- TiB2 (hot hardness, 573 K): not stated hardness (measured) 18 GPa